Experimental results

formula & method & core-level binding energy [eV] \\
\hline
Sb2O3 (3d, for Sb) & experiment & 539.2 \\
ZrC (film, 1s, ZrC component in Zr-C coating with 63 at.% C, for C, 298 K) & experiment & 282.43 \\
Ba (3d3/2, for Ba) & experiment & 796 \\
Y2O2Bi (film, 4f7/2, film with incidental F doping, C 1s at 284.8 eV, for Bi) & experiment & 156.7 \\
Cu (3s, relative to Fermi level, for Cu) & experiment & 122.5 \\
WC (film, 1s, carbidic carbon, CVD film, for C) & experiment & 283.7 \\
Sr (3d5/2, for Sr) & experiment & 133 \\
In (3d5/2, for In) & experiment & 443.9 \\
NiO (1s, lattice O2-, slightly Ni-deficient NiO, for O) & experiment & 529.3 \\
ZnO (powder, 2p3/2, for Zn) & experiment & 1020.8 \\
Cu (3s1/2, for Cu) & experiment & 120 \\
U (4f5/2, for U) & experiment & 387.1 \\
Mo (3d5/2, for Mo) & experiment & 227 \\
TlI (4f7/2, for Tl) & experiment & 120.1 \\
Si3N4 (N 1s, for N) & experiment & 397.4 \\
SrMnO3 (P63/mmc, powder, hexagonal, 2p3/2, Mn4+ component, for Mn) & experiment & 643.2 \\
Ag90Pd10 (3d5/2, for Pd) & experiment & 334.9 \\
Ge (3s1/2, for Ge) & experiment & 181 \\
Re2O7 (4f7/2, for Re) & experiment & 46.9 \\
Cu2O (O 1s, average of database entries, for O) & experiment & 530.5 \\
TiO2 (film, O 1s, lattice oxygen component, laser-grown surface oxide on Ti, for O) & experiment & 530 \\
WO3 (amorphous, film, 4f7/2, for W) & experiment & 36.1 \\
MnSe2 (powder, Mn 2p1/2, for Mn) & experiment & 653.9 \\
TiO2 (film, 2p3/2, Ti4+ component, C 1s at 285.0 eV, substoichiometric film, for Ti) & experiment & 458.6 \\
Ga (3d5/2, for Ga) & experiment & 18.7 \\
Nb (3s, for Nb) & experiment & 466.6 \\
Rh (3d5/2, for Rh) & experiment & 307 \\
Fe (3s, relative to vacuum level (work function added), for Fe) & experiment & 96.06 \\
ZnO (film, 2p, at 40 nm depth in vacuum-annealed Al/ZnO film, for Zn) & experiment & 1021.8 \\
Tl2Ba2CaCu2O8 (3d5/2, for Ba) & experiment & 779.6 \\
AlI3 (2p, for Al) & experiment & 74.8 \\
ZnO (film, Zn 3d, relative to Fermi level, undoped, for Zn) & experiment & 10.57 \\